NH4Br (at 63000 nm, solid, residual-ray band) by measurement -> reflectance 66 %
Fe0.898S (at 589 nm, hexagonal pyrrhotite, 47.3 at. % metals, along c) by measurement -> reflectance 41 %